Measured properties

compound, source, quadrupole splitting [mm/s]
"Zn0.7Mg0.15Fe0.15Al2O4 (spinel, tetrahedral Fe2+, 13% component, for Fe, 298 K)", lab-measured, 0.81
"EuFeO3 (for Eu, 78.1 K)", lab-measured, 7.1
"SrFe9Cr3O19 (12k site, paramagnetic, for Fe, 800 K)", lab-measured, 0.68
"FeSO4 (powder, α, antiferromagnetic state, for Fe, 4.2 K)", lab-measured, 3.4